| compound | heat of fusion [kJ/mol], lab-measured |
|---|---|
| P (white form, inferred from melting point) | 0.66 |
| Sb2S3 (Pnma, D5_8 type) | 41 |
| SiO2 | 8.5 |
| Fe3O4 | 138 |
| Pb (cubic) | 4.8 |
| Cu2O | 64 |
| Bi2O3 (cubic) | 16 |
| K (bcc) | 2.4 |
| Fe (bcc) | 14 |
| GdCl3 | 41 |
| ScF3 | 63 |
| NiS | 30 |
| Sn2SbS2I3 | 53 |
| Hg (solid) | 2.3 |
| Na0.285Pb0.715 (β) | 7.1 |
| Xe (solid) | 2.3 |
| WCl5 | 20 |
| SnCl4 | 9.2 |
| NbCl5 | 36 |
| Zn3P2 (tetragonal) | 59 |
| Zn (P63/mmc, hcp) | 7.4 |
| HgTe | 37 |
| Si4F10 | 29 |
| MoOF4 | 4 |